Si (Fd-3m, diamond) was studied experimentally, and its smallest direct gap equals 3.2 eV.
Ga2O3 (Fd-3m, film, γ (spinel type), undoped) was studied experimentally, and its smallest direct gap equals 5.0 eV.
Mg2Ge (antifluorite, E0 transition at k = 0, tentative assignment, electroreflectance) was studied experimentally, and its smallest direct gap equals 1.64 eV.
As measured, SnS (film, orthorhombic, chemical bath deposited) is found to have a smallest direct gap of 1.17 eV.
As measured, CuSbS2 (optical absorption, 300 K) is found to have a smallest direct gap of 1.6 eV.